Values from experiment

According to lab measurements, Cr2(SO4)3(H2O)18 (at 589 nm, 298 K) has a refractive index of 1.564. According to lab measurements, AgCl (Fm-3m, at 589 nm, chlorargyrite) has a refractive index of 2.071. In the laboratory, Al23O27N5 (ceramic, at 700 nm, AlON) shows a refractive index of 1.787. In the laboratory, Mn3(AsO3)2 (at 589 nm, armangite, along c) shows a refractive index of 1.99. In the laboratory, LiNbO3 (at 633 nm, trigonal) shows a refractive index of 2.286. According to lab measurements, CaAl2Si3O10(H2O)3 (at 589 nm, scolecite) has a refractive index of 1.52. According to lab measurements, Al2SiO5 (at 589 nm, andalusite) has a refractive index of 1.64. According to lab measurements, Na2CO3 (at 589 nm, single value listed) has a refractive index of 1.535. According to lab measurements, ZnO (at 633 nm, uniaxial crystal, in the basal plane) has a refractive index of 1.99. According to lab measurements, Cr2O3 (at 589 nm) has a refractive index of 2.55. In the laboratory, Ba(OH)2(H2O)8 (at 589 nm) shows a refractive index of 1.47. According to lab measurements, PbTe (film, at 2500 nm, indicative, varies with preparation) has a refractive index of 5.814. According to lab measurements, CaAl2Si7O18(H2O)6 (Cm, at 589 nm, heulandite, greatest principal value) has a refractive index of 1.5. According to lab measurements, Ni (at 1000 nm) has a refractive index of 2.85. In the laboratory, ZnSe (infrared ATR crystal) shows a refractive index of 2.4. In the laboratory, NH4Fe(SO4)2(H2O)12 (at 589 nm, cubic phase I) shows a refractive index of 1.4848.